Laboratory data

CuInSe2 (I-42d, chalcopyrite, 300 K) by measurement -> electron mass 0.09 m_e
SiC (F-43m, 3C, density-of-states) by measurement -> electron mass 0.73 m_e
PbS (halite, density-of-states) by measurement -> electron mass 0.16 m_e
GaSb (film, Te-doped, n-type, above 50 K) by measurement -> electron mass 0.04 m_e
CdIn2S4 (density-of-states) by measurement -> electron mass 0.3 m_e
Ga0.54In0.46Sb (polycrystal, 300 K) by measurement -> electron mass 0.0255 m_e
Ga0.90Al0.10As (polycrystal, 1.3e+18 carriers per cm³, n-type, 300 K) by measurement -> electron mass 0.071 m_e
KCl (Fm-3m, rock salt, polaron mass) by measurement -> electron mass 0.92 m_e
Ga0.29In0.71Sb (polycrystal, 300 K) by measurement -> electron mass 0.018 m_e
CdTe (no anisotropy found) by measurement -> electron mass 0.096 m_e
BaTiO3 by measurement -> electron mass 6.5 m_e
CdSe (along c) by measurement -> electron mass 0.13 m_e
GaSb (F-43m, zincblende, Gamma minimum, hot electrons, not corrected for polaron effect and non-parabolicity, 1 to 30 K) by measurement -> electron mass 0.0412 m_e
InSb (4 K) by measurement -> electron mass 0.0155 m_e
Bi2Te3 (R-3m, trigonal, density-of-states) by measurement -> electron mass 0.32 m_e
ZnSe (density-of-states, 298 K) by measurement -> electron mass 0.16 m_e
GaN0.00043As0.99957 (film, undoped epilayer, free-to-bound transitions, 30 K) by measurement -> electron mass 0.074 m_e
Hg0.8025Cd0.1975Te (9.7e+15 carriers per cm³, at Fermi level, degenerate n-type, 4.2 K) by measurement -> electron mass 0.00966 m_e
PbS (longitudinal, 77 K) by measurement -> electron mass 0.11 m_e
InN (P63mc, wurtzite) by measurement -> electron mass 0.07 m_e
SiC (α, 300 K) by measurement -> electron mass 0.6 m_e
GaP (n-type, at 337 um wavelength, transverse, 80 to 100 K) by measurement -> electron mass 0.252 m_e
PbS (band edge, L valley, T <= 8 K, longitudinal) by measurement -> electron mass 0.105 m_e
AgBr (polaron mass, low magnetic field, approximate) by measurement -> electron mass 0.3 m_e